Values from experiment

## Sn (gray)
Experimental results
electron mobility: 2500 cm²/(V s)

## GaN (bulk, lightly n-type)
Experimental results
electron mobility: 900 cm²/(V s)